Values from experiment

## Zn (along c, 293 to 373 K)
Measured results
linear thermal expansion coefficient: 63.9 10⁻⁶/K

## Ba0.5Sr0.5Co0.8Fe0.2O3 (Pm-3m, ceramic, includes chemical expansion from oxygen loss, in air, between room temperature and 900 C, oxygen content nominal)
Measured results
linear thermal expansion coefficient: 16.6 10⁻⁶/K

## TiC (mean coefficient, labelled room temperature)
Measured results
linear thermal expansion coefficient: 7.4 10⁻⁶/K

## Lu2SiO5 (monoclinic C, along a)
Measured results
linear thermal expansion coefficient: 9.9 10⁻⁶/K

## Mg (293 to 473 K)
Measured results
linear thermal expansion coefficient: 26.9 10⁻⁶/K

## WSi2 (298 to 1273 K)
Measured results
linear thermal expansion coefficient: 8.31 10⁻⁶/K

## LiAlSiO4 (β-eucryptite, 298 to 623 K)
Measured results
linear thermal expansion coefficient: -6.5 10⁻⁶/K

## B4C (297 to 866 K)
Measured results
linear thermal expansion coefficient: 4.73 10⁻⁶/K

## LuPO4 (I41/amd, zircon, along c, 298 to 1273 K)
Measured results
linear thermal expansion coefficient: 7.25 10⁻⁶/K

## Al2O3 (film, gamma, flame-plated coating, 99+% pure, 1% porosity, 294 to 1255 K)
Measured results
linear thermal expansion coefficient: 7.02 10⁻⁶/K

## Al0.2Zr0.9Mg0.9W3O12 (ceramic, orthorhombic, after complete release of crystal water, 440 to 1120 K)
Measured results
linear thermal expansion coefficient: -0.0515 10⁻⁶/K

## Bi2Te3 (along a, 293 K)
Measured results
linear thermal expansion coefficient: 12.9 10⁻⁶/K

## SrSO4 (celestine, along a, 298 K)
Measured results
linear thermal expansion coefficient: 19.2 10⁻⁶/K

## (La0.2Ce0.2Nd0.2Sm0.2Eu0.2)PO4 (P21/c, ceramic, monazite, 573 to 1273 K)
Measured results
linear thermal expansion coefficient: 8.9 10⁻⁶/K

## NaPO3 (polyphosphate)
Measured results
linear thermal expansion coefficient: 34 10⁻⁶/K

## SrFeSn(PO4)3 (polycrystal, NZP type, bulk sample, 298 to 1073 K)
Measured results
linear thermal expansion coefficient: 9.32 10⁻⁶/K